{"formula": "InP (deep acceptor, probably Cr2+ to Cr3+ transition, photoionization threshold, for Cr, 6 K)", "source": "measured", "defect level below the conduction band [eV]": 0.47}
{"formula": "Si (deformed n-type, for dislocation kink site)", "source": "measured", "defect level below the conduction band [eV]": 0.37}